Experimental results

- Hf (1000 to 1700 K): work function (experimental) 3.85 eV
- C (diamond): work function (experimental) 4.8 eV
- MoSi2 (approximate mid-value of reported values): work function (experimental) 4.5 eV
- Cs2O (n-type): work function (experimental) 0.6 eV
- Cr (approximate, electrode metal): work function (experimental) 4.5 eV
- Ni: work function (experimental) 4.72 eV
- Ge: work function (experimental) 4.55 eV
- Ca: work function (experimental) 2.87 eV